Reported measurements

compound	electron mobility (lab-measured) [cm²/(V s)]
Cd2SnO4 (film, 5e+20 carriers per cm³, sputtered, Hall)	40
AgI	30
SiC (P63mc, 4H, doping 1e16 cm-3, along c, 298 K)	880
Si (Fd-3m, diamond, intrinsic, 300 K)	1450
GaN (2H)	900
ZnO (film, 2.1e+18 carriers per cm³, n-type, epitaxial on sapphire, deposited at 700 C, in the basal plane, Hall, 300 K)	18.5
InSb (pure material, 300 K)	80000
ZnO (film, 8e+20 carriers per cm³, Al-doped (2% Al2O3 target), 200 nm, RF sputtered at room temperature, Hall)	13.5
Ga0.28In0.72As0.61P0.39 (film, undoped, Hall, 298 K)	3500
Al0.4Ga0.6As (film, undoped n-type, organometallic VPE, substrate removed, approximate, 298 K)	230
GaAs (F-43m, zinc blende, 300 K)	8600
GeSe2 (amorphous, trap-limited drift mobility, drift)	0.14
GaAs (film, 5e+15 carriers per cm³, n-type, undoped, MOCVD from triethylarsine, 77 K)	13000
CoSb3 (1.2e+20 carriers per cm³, skutterudite, Ni-doped, n-type, Hall, 298 K)	22
Ge (3.5e+14 carriers per cm³, n-type)	3600
Mg2Si0.4Sn0.6 (1.7e+20 carriers per cm³, n-type, Sb-doped (y = 0.015), 298 K)	56